- AlB12 (orthorhombic, 384 atoms per cell): unit cell (measured) a = 16.62 Å, b = 17.54 Å, c = 10.18 Å